Laboratory data

By experiment, one obtains for ZrW2O8 (cubic α, to orthorhombic γ) a transition pressure of 0.27 GPa.
Measurements on Am (oF8-Am, to oP4-Am type, 298 K) yield a transition pressure of 17 GPa.
By experiment, one obtains for Ce (γ (fcc), to alpha phase (isostructural), approximate value) a transition pressure of 0.8 GPa.
Measurements on CuI (423 K) yield a transition pressure of 1.2 GPa.
Measurements on Sr (Im-3m, bcc, to beta-Sn type) yield a transition pressure of 24 GPa.
Measurements on LuH3 (hexagonal (hcp metal sublattice), to fcc metal sublattice) yield a transition pressure of 12 GPa.
By experiment, one obtains for Te (to Te-III, 300 K) a transition pressure of 7.4 GPa.
Measurements on KH2PO4 (ferroelectric, to paraelectric, critical pressure where Tc reaches 0 K) yield a transition pressure of 1.7 GPa.
By experiment, one obtains for S (to S-V, 300 K) a transition pressure of 150 GPa.
Measurements on B4C (ceramic, shock-induced, second-order character) yield a transition pressure of 38 GPa.
Measurements on Ba (I, to phase II, midpoint of hysteresis) yield a transition pressure of 5.5 GPa.
By experiment, one obtains for Sn (body-centred tetragonal, to bcc, onset; bct and bcc coexist up to 52 GPa) a transition pressure of 40 GPa.
Measurements on P (IV, to simple hexagonal (phase V)) yield a transition pressure of 137 GPa.
By experiment, one obtains for Fe0.25Mn0.25Cd0.25In0.17PSe3 (R-3, to quasi-isostructural collapsed phase, nominal composition) a transition pressure of 28 GPa.
Measurements on Sb (R-3m, A7 rh(2), Sb I, to monoclinic Sb II) yield a transition pressure of 8 GPa.
Measurements on Ge2Sb2Te5 (metastable distorted rocksalt, to amorphous, onset, approximate) yield a transition pressure of 10 GPa.
Measurements on Bi (higher of two calibration transitions) yield a transition pressure of 7.7 GPa.
Measurements on SbBr3 (II, to phase III, 298 K) yield a transition pressure of 0.67 GPa.
Measurements on CdS (P63mc, wurtzite, to rock-salt B1 structure) yield a transition pressure of 2.7 GPa.
By experiment, one obtains for ZnSe (F-43m, zincblende, to NaCl structure) a transition pressure of 14 GPa.
Measurements on Eu (Im-3m, bcc, to hcp) yield a transition pressure of 12 GPa.
By experiment, one obtains for Bi (under shock, approximate) a transition pressure of 2.5 GPa.
By experiment, one obtains for MgV2O6 (first pressure-induced structural transition) a transition pressure of 3.9 GPa.
Measurements on SrSe (Fm-3m, B1, to B2 (CsCl type)) yield a transition pressure of 14 GPa.